Laboratory data

Q: What refractive index has been measured for Mn(OH)2 (at 589 nm, trigonal, in the basal plane, 298 K)?
A: 1.723.